Experimental results

FeGe (P6/mmm, hexagonal) was studied experimentally, and its unit cell equals a = 5.003 Å. NaMnF4(H2O)2 (298 K) was studied experimentally, and its unit cell equals a = 8.165 Å, b = 6.771 Å, c = 4.968 Å. PrCo5H2.8 was studied experimentally, and its unit cell equals a = 8.836 Å, b = 5.261 Å, c = 8.11 Å. OsS2 (cubic) was studied experimentally, and its unit cell equals a = 5.619 Å. Al2O3 (δ) was studied experimentally, and its unit cell equals a = 7.94 Å. YNi2B2C (I4/mmm, 298 K) was studied experimentally, and its unit cell equals c = 10.534 Å. As measured, SNBr0.4 (brominated (SN)x) is found to have a unit cell of a = 3.86 Å, c = 7.72 Å. TmMnB4 (298 K) was studied experimentally, and its unit cell equals a = 5.874 Å, b = 11.333 Å, c = 3.403 Å.